{"formula": "In (fct)", "source": "measured", "resistivity [μΩ cm]": 8.37}